Researchers measured Cu2CeTe3 (conductivity and diffuse reflection) and found that its band gap is 0.4 eV. When ZnGeAs2 (I-42d, chalcopyrite, direct, undoped, 300 K) is measured, the band gap is 1.1 eV. Researchers measured Te (film, polycrystalline film, photoconductivity) and found that its band gap is 0.3 eV. When GaN (film, direct, extrapolated from squared intensity, EELS) is measured, the band gap is 3.3 eV. When AlP is measured, the band gap is 2.5 eV. When Ag3AsS3 (R3c, proustite, indirect, E parallel to c, along c, 298 K) is measured, the band gap is 2.1 eV. When BaO is measured, the band gap is 4.2 eV. When C60 is measured, the band gap is 2.1 eV.